Band-gap energy
- TmMo6S8: 0 eV
- InMo6Se8: 0 eV